Laboratory data

## InP (25 g load, orientation-dependent)
Experimental results
Knoop hardness: 535 kgf/mm²

## SiO2 (quartz, 100 g load, random crystal orientation, 298 K)
Experimental results
Knoop hardness: 820 kgf/mm²

## Ge33As12Se55 (amorphous)
Experimental results
Knoop hardness: 170 kgf/mm²

## Nb (Im-3m, (001) face, bcc, along [100])
Experimental results
Knoop hardness: 81 kgf/mm²

## SiO2 (amorphous)
Experimental results
Knoop hardness: 600 kgf/mm²

## Al2O3 (R-3c, α (sapphire))
Experimental results
Knoop hardness: 2300 kgf/mm²

## NaCl (200 g load, along [110])
Experimental results
Knoop hardness: 15.2 kgf/mm²

## Al2SiO4F2 (topaz)
Experimental results
Knoop hardness: 1350 kgf/mm²

## TmB66 (polycrystal, 100 g load)
Experimental results
Knoop hardness: 2300 kgf/mm²

## CaF2 (Fm-3m, fluorite, 0.1 kgf load)
Experimental results
Knoop hardness: 184 kgf/mm²

## SiO2 (amorphous, fused silica, approximate, 298 K)
Experimental results
Knoop hardness: 500 kgf/mm²

## ZnSiP2 (I-42d, chalcopyrite)
Experimental results
Knoop hardness: 1100 kgf/mm²

## SiO2 (amorphous, fused silica, typical value)
Experimental results
Knoop hardness: 600 kgf/mm²

## MnS (Fm-3m, (001) face, rocksalt, along [100])
Experimental results
Knoop hardness: 122 kgf/mm²

## ZrN (120 g load)
Experimental results
Knoop hardness: 930 kgf/mm²

## CaLa2S4 (I-43d, ceramic, cubic Th3P4 type)
Experimental results
Knoop hardness: 570 kgf/mm²

## Al2O3 (R-3c, corundum)
Experimental results
Knoop hardness: 2200 kgf/mm²

## CdS ((10-10) face, 25 g load, indenter parallel to (12-10))
Experimental results
Knoop hardness: 80 kgf/mm²

## SiC (ceramic, sintered, 2 kg load)
Experimental results
Knoop hardness: 2105 kgf/mm²

## UN (fcc)
Experimental results
Knoop hardness: 580 kgf/mm²

## CaB6 (100 g load, approximate)
Experimental results
Knoop hardness: 2500 kgf/mm²

## BN (cubic, load 0.05 kgf)
Experimental results
Knoop hardness: 4700 kgf/mm²

## CdS (25 g load)
Experimental results
Knoop hardness: 122 kgf/mm²

## TiC0.80 ((001) face, along [100], 298 K)
Experimental results
Knoop hardness: 2000 kgf/mm²

## Al2O3 (grains in Al2O3-TiC composite, approximate)
Experimental results
Knoop hardness: 2100 kgf/mm²

## Cu (film, electroplated copper test block, 25 gf load)
Experimental results
Knoop hardness: 126 kgf/mm²

## PbS (Fm-3m, rock-salt, 300 K)
Experimental results
Knoop hardness: 70 kgf/mm²

## ZnS (polycrystal, hot-pressed)
Experimental results
Knoop hardness: 355 kgf/mm²

## TiN (30 g load)
Experimental results
Knoop hardness: 2160 kgf/mm²

## MgAl2O4 (spinel, commercial Raytran material)
Experimental results
Knoop hardness: 1645 kgf/mm²

## TiSi (Pnma, B27, 100 g load)
Experimental results
Knoop hardness: 1039 kgf/mm²

## ThO2
Experimental results
Knoop hardness: 950 kgf/mm²